Reported measurements

composition	unit cell (measured)
Tl(TlBr4)	a = 8.02 Å, b = 10.35 Å, c = 10.45 Å
DyPd2Ge (YPd2Si type)	a = 7.355 Å, b = 7.033 Å, c = 5.565 Å
LiFe0.955Al0.03PO4 (powder, olivine, nominal composition)	a = 10.327 Å, b = 6.009 Å, c = 4.702 Å
Li2CO3 (zabuyelite)	a = 8.361 Å, b = 4.976 Å, c = 6.193 Å
NbSi2 (P6222, CrSi2 type)	a = 4.795 Å, c = 6.589 Å
LiC6	a = 4.305 Å
UO2 (cubic)	a = 5.46 Å
MgNH4PO4(H2O)6 (struvite)	a = 6.941 Å, b = 6.137 Å, c = 11.199 Å
BaFe12O19 (film, M-type hexaferrite, 298 K)	a = 5.892 Å
(NH4)2Mn2(SO4)3 (P213, langbeinite)	a = 10.192 Å
Cu2BaGeS4 (trigonal)	a = 6.215 Å
Ag2Mo6Se6 (M2Mo6X6 type, hexagonal)	a = 8.56 Å
Ba26B12Si5N27 (orthorhombic)	a = 17.694 Å, b = 34.144 Å, c = 10.041 Å
NdSeF (P4/nmm, PbFCl type)	c = 7.12 Å
PtSn (P63/mmc, NiAs type, composition may deviate from nominal)	a = 4.1 Å, c = 5.43 Å
Cu2ZnSiTe4 (tetragonal)	a = 5.961 Å, c = 11.789 Å